Q: What Néel temperature has been measured for FeSiO3 (orthopyroxene)?
A: 37 K.

Q: What Néel temperature has been measured for Co3O4 (normal spinel, bulk)?
A: 30 K.

Task: give the experimental result for SrFeO3 (helical order).
Answer: Néel temperature 134 K

Q: What Néel temperature has been measured for Sr2MnO4 (I4/mmm, K2NiF4 type)?
A: 170 K.

Q: What Néel temperature has been measured for Mn0.85Ir0.15?
A: 650 K.

Q: What Néel temperature has been measured for MnO (rock salt)?
A: 118 K.

Q: What Néel temperature has been measured for K2CoF4?
A: 110 K.

Task: give the experimental result for SmBa2Cu3O6.9 (orthorhombic, rare-earth moment ordering, oxygen content approximate).
Answer: Néel temperature 0.61 K

Task: give the experimental result for LaVO3 (perovskite, approximate; canted spins).
Answer: Néel temperature 142 K

Task: give the experimental result for Cr (Im-3m, bcc, first-order transition, incommensurate spin-density wave).
Answer: Néel temperature 312 K

Task: give the experimental result for ErAs (Fm-3m, rock-salt).
Answer: Néel temperature 4.5 K

Q: What Néel temperature has been measured for Ho (approximate; onset of incommensurate magnetic order)?
A: 133 K.

Q: What Néel temperature has been measured for Mn0.98Cr0.02?
A: 73.2 K.

Q: What Néel temperature has been measured for Eu (Im-3m, bcc, approximate; helical antiferromagnet)?
A: 91 K.

Q: What Néel temperature has been measured for FeGe (hexagonal)?
A: 410 K.

Q: What Néel temperature has been measured for UAs0.30P0.70?
A: 116 K.

Task: give the experimental result for In2Cu2O5 (Pna21).
Answer: Néel temperature 30 K

Task: give the experimental result for VI2 (upper of two magnetic transitions).
Answer: Néel temperature 16 K

Task: give the experimental result for ErNi2B2C.
Answer: Néel temperature 5.9 K

Q: What Néel temperature has been measured for Er2Ti2O7 (Fd-3m, pyrochlore)?
A: 1.2 K.

Q: What Néel temperature has been measured for RbMnCl3 (P63/mmc, hexagonal, hexagonal BaTiO3 type)?
A: 95 K.

Q: What Néel temperature has been measured for Ba2NiF6?
A: 93 K.

Task: give the experimental result for YbSi.
Answer: Néel temperature 1.5 K

Task: give the experimental result for CuCrO2 (R-3m, 3R delafossite, long-range helical order; two-dimensional order below 24.2 K).
Answer: Néel temperature 23.6 K

Task: give the experimental result for La2CuO4.005 (approximate, air annealed, oxygen excess 0.005).
Answer: Néel temperature 250 K

Task: give the experimental result for Fe2VSi (L2_1 Heusler, lower of two antiferromagnetic transitions (T_N2), sample dependent).
Answer: Néel temperature 34 K

Task: give the experimental result for EuRh2Si2.
Answer: Néel temperature 25 K

Task: give the experimental result for Nb2Co4O9 (P-3c1).
Answer: Néel temperature 30 K

Task: give the experimental result for GdBa2Cu3O7 (oxygen content 6+delta).
Answer: Néel temperature 2.22 K

Task: give the experimental result for URh2Si2 (ThCr2Si2 type).
Answer: Néel temperature 137 K

Task: give the experimental result for Mn3Sn (hexagonal).
Answer: Néel temperature 420 K

Task: give the experimental result for Li3FeN2.
Answer: Néel temperature 10 K